Laboratory data

Task: give the experimental result for Cu (Fm-3m, fcc, from unit cell).
Answer: density 8.932 g/cm³

Q: What density has been measured for Pb3(CO3)2(OH)2 (powder, pigment, printed as specific gravity)?
A: 6.7 g/cm³.

Q: What density has been measured for Li2O2 (hexagonal)?
A: 2.36 g/cm³.

Task: give the experimental result for Ge7Sb2Te10 (trigonal, calculated from X-ray cell).
Answer: density 6.314 g/cm³

Task: give the experimental result for EuCdGeSe4 (orthorhombic, calculated from X-ray cell).
Answer: density 5.685 g/cm³

Task: give the experimental result for CeDyPbSi2S8 (trigonal, calculated from lattice parameters).
Answer: density 4.507 g/cm³

Task: give the experimental result for LaB6 (cubic).
Answer: density 4.61 g/cm³

Q: What density has been measured for SiO2 (α-tridymite, triclinic (pseudo-orthorhombic))?
A: 2.281 g/cm³.